Laboratory data

MnS (Fm-3m, alabandite, cubic, 298 K) by measurement -> density 4.054 g/cm³
LaN by measurement -> density 6.73 g/cm³
Pu (δ) by measurement -> density 15.81 g/cm³
Na2Ca2Al6Si9O30(H2O)8 (Fdd2, mesolite) by measurement -> density 2.26 g/cm³